Band gap
- KClO4: 6.0 eV
- K3Ta3B2O12: 4.0 eV
- K6Sb12O18(SbS3)2: 2.25 eV
- K2Cd3Te4: 2.26 eV
- K2Ag2SnS4: 2.66 eV
- KInSn2S6: 2.17 eV